Experimental results

AgI (298 K) by measurement -> longitudinal speed of sound 2.3 km/s
C (amorphous, vitreous carbon, density 1.47 g/cm3) by measurement -> longitudinal speed of sound 4.3 km/s
MgAl2O4 (spinel, mean value for mineral) by measurement -> longitudinal speed of sound 9.9 km/s
CaSO4 (anhydrite, isotropic polycrystal average) by measurement -> longitudinal speed of sound 6 km/s
Li by measurement -> longitudinal speed of sound 6 km/s
Cu3AsSe4 (298 K) by measurement -> longitudinal speed of sound 3.5 km/s
Si (along [100], 300 K) by measurement -> longitudinal speed of sound 8.4 km/s
LiNbO3 (propagation along z, along c) by measurement -> longitudinal speed of sound 7.3 km/s
CaO (298 K) by measurement -> longitudinal speed of sound 8.1 km/s
H2O (polycrystal, ice, 273 K) by measurement -> longitudinal speed of sound 4 km/s
Sn (isotropic) by measurement -> longitudinal speed of sound 3.3 km/s
KMg3AlSi3O10(OH)2 (phlogopite, sample of density 2.80 g/cm3, along [110]) by measurement -> longitudinal speed of sound 8 km/s
Be by measurement -> longitudinal speed of sound 13 km/s
Pd77.5Cu6Si16.5 (amorphous, 298 K) by measurement -> longitudinal speed of sound 4.6 km/s
Ni2SiO4 (Pnma, polycrystal, olivine structure, bulk density 4.798 g/cm3) by measurement -> longitudinal speed of sound 7.2 km/s
Mg1.834Fe0.166SiO4 (Pnma, olivine) by measurement -> longitudinal speed of sound 8.5 km/s
NH4H2PO4 (bulk (plate) velocity, 45° Z-cut) by measurement -> longitudinal speed of sound 4.9 km/s
KMgF3 (Pm-3m, perovskite, Hill average of single-crystal constants, 293 K) by measurement -> longitudinal speed of sound 6.7 km/s
Bi12SiO20 (along [100], 298 K) by measurement -> longitudinal speed of sound 3.8 km/s
Mg2SnO4 (Fd-3m, polycrystal, spinel) by measurement -> longitudinal speed of sound 6.8 km/s
Ti by measurement -> longitudinal speed of sound 6.3 km/s
V (along [111], 293 K) by measurement -> longitudinal speed of sound 5.9 km/s
RbCaF3 (Pm-3m, perovskite, Hill average of measured single-crystal constants, 298 K) by measurement -> longitudinal speed of sound 5 km/s
Co2SiO4 (isotropic average from elastic moduli, 500 K) by measurement -> longitudinal speed of sound 6.9 km/s